SiC (P63mc, 4H, shallow acceptor, for B) was studied experimentally, and its defect level above the valence band equals 285 meV.
As measured, GaAs (shallow acceptor, for C, 5 K) is found to have a defect level above the valence band of 26 meV.
InN (film, acceptor, approximate, from free-to-acceptor emission, for Mg, 16 K) was studied experimentally, and its defect level above the valence band equals 61 meV.
As measured, SiC (film, 4H, acceptor, extrapolated to zero doping, for Al) is found to have a defect level above the valence band of 220 meV.
CdTe (acceptor, A center, for Cd vacancy-Ga complex) was studied experimentally, and its defect level above the valence band equals 131 meV.
As measured, CuIn0.5Ga0.5Se2 (acceptor, for Cu vacancy) is found to have a defect level above the valence band of 50 meV.
As measured, GaP (acceptor, for Cd) is found to have a defect level above the valence band of 102.2 meV.
As measured, Ge (for Co) is found to have a defect level above the valence band of 250 meV.
As measured, GaP (acceptor, P site, low temperature, for Ge) is found to have a defect level above the valence band of 265 meV.
SiC (4H, acceptor, average, for Al) was studied experimentally, and its defect level above the valence band equals 220 meV.
As measured, GaN (acceptor, approximate activation energy, for Zn) is found to have a defect level above the valence band of 370 meV.
As measured, GaN (wurtzite, acceptor, for Zn) is found to have a defect level above the valence band of 340 meV.